BaBi0.5Tl0.5O3 (orthorhombic perovskite) was studied experimentally, and its unit cell equals a = 6.076 Å, b = 6.056 Å, c = 8.549 Å.

As measured, Ca3(SiO3OH)2(H2O)2 (afwillite) is found to have a unit cell of a = 16.278 Å, b = 5.632 Å, c = 13.236 Å.

PbTiO3 (tetragonal perovskite, 298 K) was studied experimentally, and its unit cell equals a = 3.899 Å, c = 4.153 Å.

Co4Ge6Se6 (film, cubic) was studied experimentally, and its unit cell equals a = 8.3 Å.

Sc5Si3 (P63/mcm, Mn5Si3 type) was studied experimentally, and its unit cell equals a = 7.861 Å, c = 5.812 Å.

Ti (Fm-3m, film, fcc, nanocrystalline, initial growth stage, ion-beam sputtered) was studied experimentally, and its unit cell equals a = 4.02 Å.

As measured, MgAl2(PO4)2(OH)2 (lazulite) is found to have a unit cell of a = 7.16 Å, b = 7.26 Å, c = 7.24 Å.

Li14Cr2N8O (P-3, fluorite-derived) was studied experimentally, and its unit cell equals a = 5.799 Å, c = 8.263 Å.

As measured, AgAl11O17 (P63/mmc, β-alumina) is found to have a unit cell of c = 22.513 Å.

As measured, Fe2O3 (R-3c, α) is found to have a unit cell of a = 5.02 Å, c = 13.735 Å.

As measured, C60 (fcc fullerite) is found to have a unit cell of a = 14.15 Å.

Na0.5Dy0.5TeO4 (I41/a, scheelite type) was studied experimentally, and its unit cell equals a = 5.251 Å, c = 11.595 Å.

In2S3 (I41/amd, β, tetragonal) was studied experimentally, and its unit cell equals c = 32.32 Å.

TbOOH (monoclinic) was studied experimentally, and its unit cell equals a = 6.04 Å, b = 3.69 Å, c = 4.33 Å.

As measured, Hg (R-3m, A10, rhombohedral, 5 K) is found to have a unit cell of a = 3.457 Å, c = 6.664 Å.

Ga0.47In0.53As was studied experimentally, and its unit cell equals a = 5.867 Å.